compound & method & birefringence \\
\hline
ZrSiO4 (I41/amd, zircon) & experiment & 0.062 \\
NaCa2Si3O8(OH) (at 589 nm, pectolite) & experiment & 0.03 \\
Tl2Zn(SeO4)2(H2O)6 (at 589 nm, monoclinic Tutton's salt) & experiment & 0.0201 \\
Al2PO4(OH)3 (at 589 nm, augelite) & experiment & 0.014 \\
Ca2Mg5Si8O22(OH)2 (at 589 nm, tremolite) & experiment & 0.022 \\
Mg2Al4Si5O18 (at 589 nm, cordierite) & experiment & 0.008 \\
CaTiSiO5 (at 589 nm, titanite) & experiment & 0.146 \\
KAl3(SO4)2(OH)6 (at 589 nm, alunite) & experiment & 0.02 \\
FeO(OH) (Pnma, at 589 nm, goethite) & experiment & 0.15 \\
CaMnSiO4 (Pnma, at 589 nm, glaucochroite, olivine type, slag crystals, slightly off-stoichiometric with minor Mg) & experiment & 0.055 \\
SiO2 (at 589 nm, quartz (citrine)) & experiment & 0.009 \\
HgCl (at 589 nm) & experiment & 0.64 \\
(NH4)3ScF6 (at 589 nm) & experiment & 0.005 \\
SbI3 (R-3, at 700 nm, uniaxial negative, 295 K) & experiment & 0.46 \\
Ag3AsS3 (proustite) & experiment & 0.268 \\
Sb2S3 (Pnma, at 610 nm, stibnite, difference of two measured principal indices) & experiment & 0.61 \\
Ca3Fe2O6 (at 589 nm, monoclinic, approximate) & experiment & 0.017 \\
CaTh(PO4)2 (P21, at 589 nm, brabantite, natural mineral) & experiment & 0.05 \\
Al2Si2O5(OH)4 (kaolin) & experiment & 0.007 \\
Be3Al2Si6O18 (beryl (emerald), flux-grown synthetic emerald) & experiment & 0.005 \\
Ca2MgSi2O7 (at 589 nm, åkermanite, approximate value) & experiment & 0.008 \\
TiO2 (P42/mnm, at 1500 nm, rutile) & experiment & 0.25 \\
Be3Al2Si6O18 (beryl, morganite variety, Mn-coloured) & experiment & 0.008 \\
SiO2 (quartz, amethyst) & experiment & 0.009 \\
CaTh(PO4)2 (P21/c, at 589 nm, brabantite, monazite type, natural mineral, partially metamict) & experiment & 0.05 \\
LiAlSi2O6 (spodumene, natural gem mineral) & experiment & 0.015 \\
LiAlSi2O6 (spodumene (monoclinic)) & experiment & 0.02 \\
BiI3 (R-3, at 1200 nm, uniaxial negative, 295 K) & experiment & 0.22 \\
Al2O3 (at 589 nm, sapphire) & experiment & 0.008 \\
K2SiO3(H2O) (at 589 nm) & experiment & 0.03 \\
Al2SiO5 (at 589 nm, sillimanite) & experiment & 0.021 \\
SiO2 (at 589 nm, quartz (amethyst), pale purple gem) & experiment & 0.009 \\